Experimental results

Experiments find that Ba(Fe0.33Ta0.67)O3 (perovskite) has a unit cell of a = 4.1 Å. Experiment gives NaAl11O17 (P63/mmc, β-alumina) a unit cell of a = 5.594 Å, c = 22.53 Å. Experiment gives YbFeCuO4 (R-3m, (1,1)-type) a unit cell of a = 3.481 Å. Experiments find that Li0.6Mn0.4Br1.4 (powder, solid solution, hexagonal axes) has a unit cell of a = 3.89 Å, c = 19.056 Å.